Experimental results

| composition | density [g/cm³], measured |
|---|---|
| LiI (Eu-doped scintillator, 6Li-enriched) | 4.1 |
| C (graphite, specific gravity) | 2.2 |
| MoB2 (X-ray density from lattice constants) | 7.78 |
| Bi2S3 (Pnma, bismuthinite, mineral, from specific gravity) | 6.81 |
| SiO2 (amorphous, fused silica, transparent, bubble-free) | 2.2 |
| Na2Ca(CO3)2 (nyerereite) | 2.47 |
| Cs2S5 | 3.19 |
| Fe (673 K) | 7.67 |
| AlO(OH) (diaspore, 298 K) | 3.377 |
| Bi2PdO4 (P4/ncc, tetragonal, Bi2CuO4 type, X-ray density) | 8.937 |
| Zr2InN (211 MAX phase, theoretical density from lattice parameters) | 7.53 |
| CeAl3(PO4)2(OH)6 (florencite, natural mineral, mixed rare earths) | 3.586 |